[measured] Pu (C2/m, powder, β, for Pu-Pu, 366 K): bond length = 2.6 Å
[measured] NaNH4SO4(H2O)2 (P212121, lecontite, phase I, Na-O(6), for Na-O, 298 K): bond length = 2.5 Å
[measured] (NH4)2Cu(SO4)2(H2O)6 (Tutton salt, Cu-O(7), long axial bond, for Cu-O, 298 K): bond length = 2.2 Å
[measured] PtGa2 (Fm-3m, fluorite, for Pt-Ga): bond length = 2.6 Å
[measured] N2H6SO4 (P212121, N(1)-H(1), uncorrected for riding motion, for N-H): bond length = 1 Å
[measured] ClF2SbF6 (within ClF2 cation, for Cl-F): bond length = 1.6 Å
[measured] LiNdP4O12 (C2/c, shortest of four Nd-O distances, for Nd-O): bond length = 2.4 Å
[measured] YBa2Cu3O7 (powder, orthorhombic, fourfold planar chain Cu site, shorter of two Cu-O distances, for Cu-O): bond length = 1.9 Å